Experimental results

In the laboratory, InP (p-type, 300 K) shows a band gap of 1.34 eV.
According to lab measurements, TiO2 (approximate, stoichiometric) has a band gap of 3.2 eV.
In the laboratory, InP (300 K) shows a band gap of 1.35 eV.
In the laboratory, PbTe (Fm-3m, halite, 0 K) shows a band gap of 0.19 eV.
According to lab measurements, CoAs2 (thermal gap, approximate) has a band gap of 0.35 eV.
In the laboratory, Si (indirect, includes 0.01 eV exciton energy, electroabsorption, 296 K) shows a band gap of 1.12 eV.
According to lab measurements, Hf0.7Al0.3O1.85 (film, Al/(Hf+Al) = 30%, oxygen content nominal, O 1s energy loss XPS) has a band gap of 6.3 eV.
In the laboratory, ZnO (approximate) shows a band gap of 3.3 eV.
In the laboratory, TmTe (4f13 to 4f12 5d gap, approximate) shows a band gap of 0.3 eV.
According to lab measurements, CdS (P63mc, wurtzite, 300 K) has a band gap of 2.53 eV.
In the laboratory, GaAs0.78P0.22 (direct) shows a band gap of 1.69 eV.
In the laboratory, ZnSnAs2 (I-42d, chalcopyrite, at Γ) shows a band gap of 0.73 eV.